Laboratory data

According to lab measurements, ZnF2 (P42/mnm, powder, rutile, effective value, low temperature) has a Debye temperature of 280 K.